Values from experiment

[experimental] HgGa2Se4 (ordered tetragonal): unit cell = a = 5.72 Å, c = 10.762 Å
[experimental] Hg0.9Mo0.1Ba2CuO4.2: unit cell = a = 3.875 Å, c = 9.435 Å
[experimental] Pb3Rb2(P2O7)2 (orthorhombic): unit cell = a = 17.918 Å, b = 9.394 Å, c = 8.766 Å
[experimental] Sn21Zn3P20I8 (Pm-3n, clathrate type-I): unit cell = a = 10.89 Å
[experimental] NH4NiCl3 (hexagonal): unit cell = a = 6.927 Å, c = 5.919 Å
[experimental] CsGaSnS4 (α, orthorhombic): unit cell = c = 12.434 Å
[experimental] Yb3Fe5O12 (Ia-3d, garnet, 298 K): unit cell = a = 12.291 Å
[experimental] Sc2MnIr5B2 (P4/mbm, Ti3Co5B2 type, 298 K): unit cell = a = 9.405 Å, c = 3.043 Å
[experimental] Rb2Fe5F17: unit cell = a = 14.887 Å, b = 25.814 Å, c = 7.56 Å
[experimental] Be3Sc2Si6O18 (P6/mcc, bazzite, synthetic): unit cell = a = 9.552 Å, c = 9.165 Å
[experimental] Ba2CuO3.39 (orthorhombic, furnace-cooled, metastable at room temperature): unit cell = a = 4.093 Å, b = 3.898 Å, c = 12.924 Å
[experimental] CrO2 (P42/mnm, rutile): unit cell = c = 2.916 Å
[experimental] FePb3Sn4Sb2S14 (cylindrite, Q component full unit cell of misfit layer structure): unit cell = c = 75.53 Å
[experimental] Li3K3P6O18(H2O) (R-3): unit cell = a = 15.047 Å, c = 12.779 Å
[experimental] Am (hexagonal): unit cell = a = 3.468 Å, c = 11.24 Å
[experimental] La10Si5AlO26.5 (P63/m, ceramic, apatite, 298 K): unit cell = a = 9.729 Å, c = 7.235 Å
[experimental] Cr2S3 (NiAs type): unit cell = a = 3.43 Å
[experimental] TiC0.82H0.19 (fcc): unit cell = a = 4.326 Å
[experimental] Al4Si4O10(OH)8(H2O)4 (halloysite): unit cell = a = 5.15 Å, b = 8.9 Å
[experimental] BaMg(CO3)2 (norsethite): unit cell = c = 16.75 Å
[experimental] TbCu4Al (P6/mmm, CaCu5 type): unit cell = a = 5.073 Å, c = 4.149 Å
[experimental] IrSb3 (Im-3, skutterudite): unit cell = a = 9.25 Å
[experimental] Ni11As8 (tetragonal): unit cell = a = 6.852 Å, c = 21.81 Å
[experimental] Rb3Mn2Cl7 (I4/mmm, powder, Sr3Ti2O7 type): unit cell = a = 5.059 Å, c = 26.146 Å
[experimental] FeSi2 (tetragonal): unit cell = a = 2.69 Å, c = 5.13 Å
[experimental] Pu2O2S3 (tetragonal, PuS1.9 type): unit cell = a = 3.95 Å, c = 7.95 Å
[experimental] Ba(Pr0.5Ta0.5)O3 (perovskite, simple perovskite subcell of ordered structure): unit cell = a = 4.27 Å
[experimental] Tl2Ba2CaCu2O8 (I4/mmm, Tl-2212, oxygen content 8+delta): unit cell = a = 3.856 Å
[experimental] CaMn(SiO3)2 (bustamite): unit cell = a = 7.736 Å, b = 7.157 Å, c = 13.824 Å
[experimental] Sr2RuO4 (I4/mmm, K2NiF4 type): unit cell = a = 3.875 Å, c = 12.728 Å
[experimental] Ag5SbS4 (stephanite): unit cell = c = 8.5 Å
[experimental] Tl2PbGeS4 (monoclinic): unit cell = a = 8.907 Å